Experiments find that NaNO3 has a melting point of 313 °C.

Experiments find that SrI2 has a melting point of 538 °C.

Experiments find that Li3Be2F7 (incongruent) has a melting point of 445 °C.

Experiment gives WB a melting point of 2660 °C.